Values from experiment

## Ag3Pb2Sb3S8 (diaphorite, monoclinic)
Measured results
unit cell: a = 17.852 Å, b = 5.887 Å, c = 15.809 Å

## YB2 (P6/mmm, AlB2 type)
Measured results
unit cell: a = 3.304 Å, c = 3.846 Å

## Li (bcc, 298 K)
Measured results
unit cell: a = 3.51 Å

## CuSe (P63/mmc, klockmannite)
Measured results
unit cell: a = 3.938 Å, c = 17.25 Å

## Sc2O2S (P63/mmc)
Measured results
unit cell: a = 3.52 Å, c = 12.519 Å

## Hg0.0719Sn0.9281 (γ, simple hexagonal)
Measured results
unit cell: a = 3.213 Å, c = 2.992 Å

## RaBr2 (BaBr2 type, orthorhombic)
Measured results
unit cell: a = 5.06 Å, b = 8.41 Å, c = 10.15 Å

## La (P63/mmc, four-layer hexagonal close-packed cell)
Measured results
unit cell: a = 3.774 Å, c = 12.17 Å

## NaAl11O17 (beta-alumina, regression of lattice parameter data, value at 0 C, 273 K)
Measured results
unit cell: a = 5.61 Å

## HfNiSi (Co2Si type)
Measured results
unit cell: a = 6.39 Å, b = 3.89 Å, c = 7.2 Å

## Ni10.3Al11.4Si2.3O32 (phase I)
Measured results
unit cell: a = 5.666 Å, b = 11.496 Å, c = 8.098 Å

## Tb2O3 (monoclinic B-type)
Measured results
unit cell: a = 14.061 Å